Experimental results

formula & method & magnetic anisotropy constant [MJ/m³] \\
\hline
Fe3O4 (spinel, 298 K) & experiment & -0.009 \\
Sm2Fe17N3 (R-3m, Th2Zn17 type, uniaxial constant Ku) & experiment & 8.6 \\
Fe0.3Co0.7 (K1, 293 K) & experiment & -0.0433 \\
Mn5Ge3 (hexagonal, K1, 77 K) & experiment & 0.42 \\